Experimental results

In the laboratory, Cu5As2 (at 580 nm, koutekite, R2 of anisotropic polished section) shows a reflectance of 40.8 %. In the laboratory, Pb13CuSb7S24 (Pmn21, at 640 nm, R2 of bireflectance pair, polished section) shows a reflectance of 43 %. According to lab measurements, Ni9Sb2S8 (P4/mmm, at 400 nm, tučekite, R1, polished section, natural mineral with minor Fe, Co) has a reflectance of 37.5 %. According to lab measurements, FeNi2S4 (Fd-3m, at 580 nm, violarite) has a reflectance of 43.8 %.